Values from experiment

KCl (from heat capacity at T via T^3 law, calorimetric, 14 K) by measurement -> Debye temperature 213 K